Laboratory data

composition, source, magnetic order
KFe3(OH)6(SO4)2 (jarosite), measured, antiferromagnetic
"Fe4(Fe(CN)6)3 (powder, Prussian Blue, hydrate with 14-16 H2O per formula unit)", measured, ferromagnetic
"FePd (P4/mmm, CuAu type, ordered state)", measured, ferromagnetic
ErRh4B4 (0.05 K), measured, ferromagnetic
NdRu2Si2 (below 10 K; sine-modulated at higher temperature), measured, ferromagnetic
"MnNi0.85Fe0.15Ge (Pnma, polycrystal, TiNiSi type, annealed melt-spun ribbon, antiferromagnetic-like near 240 K, 50 K)", measured, ferromagnetic
"PrCo2Si2 (tetragonal, below 9 K)", measured, antiferromagnetic
Sr2FeMoO6 (double perovskite), measured, ferrimagnetic
MnI2 (helical structure), measured, antiferromagnetic
Fe4(Fe(CN)6)3 (Prussian Blue), measured, ferromagnetic
"Fe (film, epitaxial (001) layers buried in ZnSe, 298 K)", measured, ferromagnetic
Na2Ni2TeO6, measured, antiferromagnetic
CoO (tetragonally distorted cubic), measured, antiferromagnetic
"Fe2O3 (α, rhombohedral)", measured, antiferromagnetic
Ni45Co5Mn30Ga20 (martensite), measured, ferromagnetic
Sr2FeO3F (K2NiF4 type), measured, antiferromagnetic